{"formula": "LaC82 (endohedral fullerene La@C82, fit over 5-200 K at 5 T)", "source": "experimental", "Curie-Weiss temperature [K]": 0.89}